Experimental results

According to lab measurements, NiS (for Ni-S) has a bond length of 2.4 Å.
In the laboratory, Zn3Cl6(H2O)4 (Pbca, shortest, tetrahedral Zn(2) site, for Zn-Cl) shows a bond length of 2.2 Å.
According to lab measurements, USi (Pnma, FeB type, for Si-Si) has a bond length of 2.4 Å.
In the laboratory, YPtAs (P63/mmc, AlB2-derivative, for Pt-As) shows a bond length of 2.5 Å.
In the laboratory, Cu3PS2.36Se1.64 (P to mixed chalcogen site 3, for P-(S,Se)) shows a bond length of 2.2 Å.
According to lab measurements, KHSeO4 (O acting as H-bond acceptor, for Se-O) has a bond length of 1.6 Å.
According to lab measurements, HgBr2 (for Hg-Br) has a bond length of 2.5 Å.
According to lab measurements, HgS (zigzag chain structure, for Hg-S) has a bond length of 2.4 Å.
In the laboratory, Ag (for Ag-Ag) shows a bond length of 2.9 Å.
According to lab measurements, K2TaF7 (average, for Ta-F) has a bond length of 2 Å.
In the laboratory, YSr2Cu2GaO7 (in-plane, approximate, for Cu-O) shows a bond length of 1.9 Å.
According to lab measurements, Pd (fcc, for Pd-Pd, 293 K) has a bond length of 2.8 Å.
According to lab measurements, Ca2IP (for Ca-I) has a bond length of 3.4 Å.
According to lab measurements, NdBa2Cu3O6.85 (Pmmm, orthorhombic, Ba-O(2), for Ba-O) has a bond length of 2.9 Å.
In the laboratory, MnCO3 (rhodochrosite, for C-O) shows a bond length of 1.3 Å.
According to lab measurements, Cs2CuCl4 (flattened tetrahedral CuCl4 ion, for Cu-Cl) has a bond length of 2.2 Å.
According to lab measurements, ZnO (P63mc, wurtzite, the three bonds not parallel to c, for Zn-O) has a bond length of 2 Å.
According to lab measurements, Ca(H2PO2)2 (for P-O) has a bond length of 1.5 Å.
According to lab measurements, Ne (solid, for Ne-Ne) has a bond length of 3.2 Å.
According to lab measurements, CuCl2 (short bonds of Jahn-Teller distorted octahedron, for Cu-Cl) has a bond length of 2.3 Å.
According to lab measurements, Mg2Al4Si5O18 (Cccm, cordierite, mean over T2-3 tetrahedral site, for Si-O) has a bond length of 1.6 Å.
According to lab measurements, Tl5Te3 (tetragonal, apical, octahedral Tl1 site, for Tl-Te) has a bond length of 3.1 Å.
In the laboratory, Pr117Co57Sn112 (Fm-3m, powder, for Co-Co) shows a bond length of 2.4 Å.
According to lab measurements, Mg3Si4O10(OH)2 (P-1, talc, mean of four, Si2 site, for Si-O) has a bond length of 1.6 Å.